Values from experiment

[measured] Mo (polycrystal, fibre): density = 10.2 g/cm³
[measured] CdS (hexagonal, class 6mm): density = 4.82 g/cm³
[measured] Mn0.806Ca0.194SiO3 (P-1, rhodonite): density = 3.65 g/cm³
[measured] Zn: density = 7.09 g/cm³